{"formula": "PCl3 (intramolecular bond in molecular crystal, for P-Cl)", "source": "experimental", "bond length [Å]": 2.034}